Pr
Forbidden gap: 0 eV

PrFe4As12
Forbidden gap: 0 eV

CsZnPrTe3
Forbidden gap: 2.12 eV

Pr2O3
Forbidden gap: 3.8 eV